Laboratory data

## Sn (gray, 110 to 291 K)
Measured results
linear thermal expansion coefficient: 5.3 10⁻⁶/K

## CeS1.4 (with 1.5 at% W impurity, 293 to 1273 K)
Measured results
linear thermal expansion coefficient: 12.5 10⁻⁶/K

## Sn (approximate, 298 K)
Measured results
linear thermal expansion coefficient: 21 10⁻⁶/K

## Ni (commercial purity, typical value)
Measured results
linear thermal expansion coefficient: 11.9 10⁻⁶/K

## Y2O3 (300 to 1000 K)
Measured results
linear thermal expansion coefficient: 7.46 10⁻⁶/K

## Al2O3 (ceramic, 99.7 wt.% purity, 293 to 1473 K)
Measured results
linear thermal expansion coefficient: 8.6 10⁻⁶/K

## Y2Mo3O12 (undoped, after release of crystal water)
Measured results
linear thermal expansion coefficient: -8.94 10⁻⁶/K

## Ni (873 K)
Measured results
linear thermal expansion coefficient: 17.8 10⁻⁶/K

## Cu (polycrystal, commercial purity (ETP copper), 298 K)
Measured results
linear thermal expansion coefficient: 17.7 10⁻⁶/K

## Al2O3 (973 K)
Measured results
linear thermal expansion coefficient: 8.8 10⁻⁶/K

## Zn (223 K)
Measured results
linear thermal expansion coefficient: 29.7 10⁻⁶/K

## Cr0.83Fe0.17 (film, electrodeposited, 18% Fe taken as weight percent, 293 to 473 K)
Measured results
linear thermal expansion coefficient: 8.8 10⁻⁶/K